| Compound | Band gap (eV) |
|---|---|
| Li₂Ga₂GeS₆ | 3.51 |
| Li₂PbSiS₄ | 2.51 |